Task: give the experimental result for Ni.
Answer: Curie temperature 367 °C